Experimental results

## SiO2 (quartz, for O, 873 K)
Lab-measured results
diffusion coefficient: 1.2e-17 cm²/s

## KAlSi3O8 (orthoclase, natural Or94 grains in alkali salt fluid, cylindrical model, for K, 1073 K)
Lab-measured results
diffusion coefficient: 2e-13 cm²/s

## Ta (α, for H, 298 K)
Lab-measured results
diffusion coefficient: 1.3e-06 cm²/s

## SiC (assuming normal distribution, for Ga, 2573 K)
Lab-measured results
diffusion coefficient: 2.9e-12 cm²/s

## Fe (γ, for Mn, 1373 K)
Lab-measured results
diffusion coefficient: 2e-11 cm²/s

## Fe (Im-3m, α, for C, 973 K)
Lab-measured results
diffusion coefficient: 6.1e-07 cm²/s

## La0.8Sr0.2MnO3 (perovskite, tracer D*, oxygen content 3+delta, for O, 973 K)
Lab-measured results
diffusion coefficient: 1e-15 cm²/s

## La0.6Sr0.4Fe0.8Co0.2O3 (ceramic, tracer, bulk lattice component, for O, 775 K)
Lab-measured results
diffusion coefficient: 4e-12 cm²/s